Experiment gives Pt (polycrystal, metal-N bond energy, per N atom relative to free N atoms, for N) a heat of adsorption of 121 kcal/mol.
Experiments find that C (powder, graphite, graphitized thermal carbon black, for n-hexane, 373 K) has a heat of adsorption of 10 kcal/mol.
Experiment gives W (film, initial heat, evaporated film, for NH3) a heat of adsorption of 72 kcal/mol.